Values from experiment

Q: What density has been measured for S (β, 273 K)?
A: 1.96 g/cm³.

Q: What density has been measured for Cs2Sn4S9 (orthorhombic, calculated from X-ray cell)?
A: 3.54 g/cm³.

Q: What density has been measured for CuBr (F-43m, zincblende, X-ray density, 300 K)?
A: 5.169 g/cm³.

Task: give the experimental result for CaTiO3 (perovskite, orthorhombic, specific gravity of mineral).
Answer: density 4.03 g/cm³

Task: give the experimental result for CdO (cubic).
Answer: density 8.2 g/cm³

Q: What density has been measured for BaF2 (cubic, 195 K)?
A: 4.912 g/cm³.

Task: give the experimental result for ICl3 (triclinic).
Answer: density 3.12 g/cm³

Q: What density has been measured for HgS (F-43m, metacinnabar, measured density, natural mineral)?
A: 7.65 g/cm³.